Values from experiment

Q: What bond length has been measured for Al2Te3 (defect ZnS type, for Al-Te)?
A: 2.628 Å.

Q: What bond length has been measured for La(OH)3 (shorter La-O bonds, 3 of 9 neighbours, for La-O)?
A: 2.55 Å.

Task: give the experimental result for K3CrO8 (I-42m, shorter of two Cr-O distances, for Cr-O).
Answer: bond length 1.87 Å

Q: What bond length has been measured for OsAs2 (loellingite, two of the six metal-anion bonds, for Os-As, 298 K)?
A: 2.452 Å.